compound & method & gap (negative if inverted) [eV] \\
\hline
HgTe (F-43m, zinc blende, 0 K) & experiment & -0.28 \\
HgSe (F-43m, zincblende, direct, 0 K) & experiment & -0.24 \\
HgTe (F-43m, zincblende, E(Gamma6) - E(Gamma8), 0 K) & experiment & -0.3 \\
Sn (α (grey tin), zone-centre gap of zero-gap semimetal, printed as magnitude) & experiment & -0.413 \\
HgTe (unstrained, approximate, Γ6 minus Γ8) & experiment & -0.3 \\